Measured properties

## BPO4 (high-pressure trigonal, quartz form)
Lab-measured results
unit cell: a = 4.47 Å, c = 9.926 Å

## (NH3OH)6P6O18(H2O)4 (triclinic cell)
Lab-measured results
unit cell: a = 10.365 Å, b = 9.278 Å, c = 7.28 Å

## V3Co (Pm-3n, A15)
Lab-measured results
unit cell: a = 4.676 Å

## NiTl (P63/mmc, NiAs type, 298 K)
Lab-measured results
unit cell: a = 4.426 Å, c = 5.535 Å

## U0.958Zr0.042Al2 (Fd-3m, MgCu2 type (C15))
Lab-measured results
unit cell: a = 7.76 Å

## Ge2Bi2Te5 (cubic, metastable phase, 293 K)
Lab-measured results
unit cell: a = 6.111 Å

## Fe20Ti20H (Pm-3m)
Lab-measured results
unit cell: a = 2.976 Å

## Co0.3Pt0.7 (fcc, disordered, quenched from above 800 C)
Lab-measured results
unit cell: a = 3.829 Å

## V2O2(OH)3 (häggite)
Lab-measured results
unit cell: a = 12.17 Å, b = 2.99 Å, c = 4.83 Å

## CuAl2 (θ (tetragonal))
Lab-measured results
unit cell: a = 6.07 Å, c = 4.87 Å

## Pr2Pb3Sn3S12 (orthorhombic)
Lab-measured results
unit cell: a = 3.945 Å, b = 20.071 Å, c = 11.702 Å

## TlBa2Ca2Cu3O9 (Tl-1223, self-flux grown, nominal oxygen content)
Lab-measured results
unit cell: a = 3.85 Å

## NiO (powder, cubic, crystallite size 13.6 nm, 298 K)
Lab-measured results
unit cell: a = 4.181 Å

## Co2MnSi (Fm-3m, L21)
Lab-measured results
unit cell: a = 5.67 Å

## Ca31Sn20 (I4/mcm, Pt20Pu31 type)
Lab-measured results
unit cell: a = 12.542 Å, c = 40 Å

## LaF3 (powder, tysonite)
Lab-measured results
unit cell: a = 7.184 Å

## Tl0.8LaSrCu1.2O5 (P4/mmm, powder, TlBa2CuO5 type, nominal composition)
Lab-measured results
unit cell: a = 3.773 Å, c = 8.827 Å

## Li3HfS3 (cell with a doubled relative to the MX3 parent)
Lab-measured results
unit cell: a = 12.1 Å

## Er(PO3)3 (monoclinic Pm form)
Lab-measured results
unit cell: a = 10.943 Å, b = 6.971 Å, c = 9.67 Å

## Na3Pb2(SO4)3Cl (hexagonal)
Lab-measured results
unit cell: a = 9.815 Å, c = 7.105 Å

## HgTlAsS3 (christite, synthetic)
Lab-measured results
unit cell: a = 6.11 Å, b = 16.19 Å, c = 6.11 Å

## Gd2Ir3Ge5 (U2Co3Si5 type)
Lab-measured results
unit cell: a = 10.127 Å, b = 11.78 Å, c = 5.98 Å

## Bi3Pd5 (P63/mmc, Ni2In type, high-temperature β form)
Lab-measured results
unit cell: a = 4.51 Å, c = 5.82 Å

## Pr0.25Na0.75Fe2As2 (I4/mmm, ThCr2Si2 type)
Lab-measured results
unit cell: a = 3.839 Å, c = 12.193 Å